In the laboratory, Te (hexagonal) shows a band gap of 0.34 eV. In the laboratory, AgGa0.9In0.1S2 (Pt-loaded photocatalyst) shows a band gap of 2.4 eV. In the laboratory, Cu2BaSnS4 shows a band gap of 2.05 eV. In the laboratory, C (Fd-3m, diamond) shows a band gap of 5.33 eV. According to lab measurements, WS2 (2H, indirect, optical absorption, 300 K) has a band gap of 1.35 eV. In the laboratory, CaGa2S4 (Fddd, orthorhombic) shows a band gap of 4.2 eV. According to lab measurements, ZnSe (P63mc, wurtzite, direct, 300 K) has a band gap of 2.83 eV. According to lab measurements, Bi2CeNbO7 has a band gap of 2.1 eV. In the laboratory, MnP4 (P-1, triclinic 6-layer (6L), thermal gap, twice the resistivity activation energy, resistivity vs temperature, 300 to 420 K) shows a band gap of 0.54 eV. In the laboratory, TiO2 (film) shows a band gap of 3.45 eV. According to lab measurements, Pb2GaF2(SeO3)2Cl (monoclinic) has a band gap of 4.32 eV. According to lab measurements, CdTe (approximate value, 0 K) has a band gap of 1.6 eV. In the laboratory, AlP (indirect, at low temperature) shows a band gap of 2.5 eV. In the laboratory, ZnO (P63mc, wurtzite, from A valence band, two-photon absorption, 6 K) shows a band gap of 3.44 eV. In the laboratory, InP (F-43m, zincblende, optical absorption, 300 K) shows a band gap of 1.26 eV. According to lab measurements, SiO2 (amorphous, film, approximate minimum energy to create an electron-hole pair) has a band gap of 9.0 eV. According to lab measurements, AlSb (F-43m, zincblende, indirect, 300 K) has a band gap of 1.5 eV. According to lab measurements, Bi12TiO20 has a band gap of 3.1 eV. In the laboratory, GaN (direct, 300 K) shows a band gap of 3.5 eV. In the laboratory, Mg0.33Zn0.67O (P63mc, film, wurtzite, direct, approximate) shows a band gap of 4.0 eV. According to lab measurements, CuGaS2 (I-42d, chalcopyrite, direct) has a band gap of 2.49 eV. According to lab measurements, Mg3Bi2 (amorphous, film) has a band gap of 0.15 eV. According to lab measurements, ZnO (film, electrodeposited layer) has a band gap of 3.3 eV. According to lab measurements, GaAs (direct) has a band gap of 1.5 eV.